{"formula": "Y2O3 (film, at 600 nm, polycrystalline film)", "source": "experimental", "refractive index": 1.874}
{"formula": "AlAsO4(H2O)2 (Pbca, at 589 nm, mansfieldite, Oregon sample, biaxial negative, greatest principal value)", "source": "experimental", "refractive index": 1.657}
{"formula": "SiO2 (amorphous, film, thermal oxide)", "source": "experimental", "refractive index": 1.5}
{"formula": "Be3Al2Si6O18 (at 589 nm, beryl, hydrothermal synthetic emerald, along c)", "source": "experimental", "refractive index": 1.57}
{"formula": "CaF2 (at 546.1 nm, fluorite, 293 K)", "source": "experimental", "refractive index": 1.435}
{"formula": "Fe2O3 (R-3c, at 760 nm, hematite, relative to air, in the basal plane)", "source": "experimental", "refractive index": 2.904}
{"formula": "BiOCl (at 589 nm, tetragonal)", "source": "experimental", "refractive index": 2.15}
{"formula": "K6Ce4(SO4)9(H2O)8 (C2/c, at 591 nm, monoclinic, least principal value, 298 K)", "source": "experimental", "refractive index": 1.545}
{"formula": "NaClO4 (at 589 nm, orthorhombic)", "source": "experimental", "refractive index": 1.4617}
{"formula": "BaTiO3 (visible light)", "source": "experimental", "refractive index": 2.4}
{"formula": "Ni3(AsO4)2(H2O)8 (C2/m, at 589 nm, annabergite, middle principal value)", "source": "experimental", "refractive index": 1.658}
{"formula": "ZnS (polycrystal, at 5000 nm)", "source": "experimental", "refractive index": 2.2447}